Values from experiment

Experiment gives Na0.2Ca0.8Al1.8Si2.2O8 (at 589 nm, low-temperature plagioclase (bytownite), least principal value) a refractive index of 1.569.